composition, source, volume thermal expansion coefficient [10⁻⁶/K]
"Mn (modification uncertain, 293 K)", measured, 63
Ag (273 to 1216 K), measured, 72